Experiment gives W (polycrystal, 96.9% dense, microwave sintered, 3.2 um grains) a microindentation hardness of 5.04 GPa.